Ni (polycrystal, 99.9% Ni, annealed) was studied experimentally, and its density equals 8.9 g/cm³.

NaCa2Al2(PO4)2F4(OH)(H2O)2 (P21/m, morinite) was studied experimentally, and its density equals 3 g/cm³.

As measured, Cu2BaSnS4 (trigonal, X-ray density from lattice parameters) is found to have a density of 4.6 g/cm³.

As measured, La2S3 is found to have a density of 4.9 g/cm³.

Ga (given as specific gravity) was studied experimentally, and its density equals 5.9 g/cm³.

As measured, Ag3AuSe2 (fischesserite, calculated from X-ray cell) is found to have a density of 9.1 g/cm³.

ZrBr4 was studied experimentally, and its density equals 4 g/cm³.

Os (P63/mmc, hcp (A3)) was studied experimentally, and its density equals 23 g/cm³.

RhAsSe (pyrite-type derivative, 298 K) was studied experimentally, and its density equals 8.2 g/cm³.

As measured, MnAl2O4 (galaxite) is found to have a density of 4.1 g/cm³.

TiO2 was studied experimentally, and its density equals 4.3 g/cm³.

As measured, CuY3.33Pb1.5S7 (monoclinic, calculated from X-ray cell) is found to have a density of 5 g/cm³.